As measured, Os (298 K) is found to have a resistivity of 9.2 μΩ cm.